Reported measurements

compound	work function (lab-measured) [eV]
ZnS	5.4
Re ((11-20) face, clean surface)	5.08
Re ((0001) face)	5.5
Ge (Fd-3m, diamond, 293 K)	4.56
K (value at 0 K)	2.2
Ni (1180 K)	5.2
W (mean of literature values)	4.53
Li (relatively uncertain value)	2.9